Laboratory data

According to lab measurements, HgTe (F-43m, sphalerite, 298 K) has a hole mobility of 350 cm²/(V s).
In the laboratory, GaSb (298 K) shows a hole mobility of 650 cm²/(V s).
According to lab measurements, CdS (298 K) has a hole mobility of 40 cm²/(V s).
In the laboratory, In0.53Ga0.47As (pure material, phonon-limited, 300 K) shows a hole mobility of 400 cm²/(V s).